Measured properties

Experiments find that Ga0.75In0.25P (1e+17 carriers per cm³, n-type, vapour-phase epitaxial on (100) GaAs, 300 K) has an electron mobility of 92 cm²/(V s).

Experiment gives CdS (purest material, drift, 300 K) an electron mobility of 300 cm²/(V s).

Experiment gives GaAs (film, S-implanted annealed layer, sheet density 7e11 cm-2, 70 K) an electron mobility of 17000 cm²/(V s).

Experiment gives Si (highest reported, 300 K) an electron mobility of 1500 cm²/(V s).

Experiments find that InP (melt-grown by gradient freeze, 77 K) has an electron mobility of 23400 cm²/(V s).

Experiments find that GaAs (film, 1.2e+17 carriers per cm³, n-type, VPE epitaxial film, Hall) has an electron mobility of 2190 cm²/(V s).

Experiments find that CdIn2S4 (4.6e+16 carriers per cm³, grown from melt with S excess, Hall, 120 K) has an electron mobility of 56 cm²/(V s).

Experiment gives InP (low field, 500 K) an electron mobility of 3000 cm²/(V s).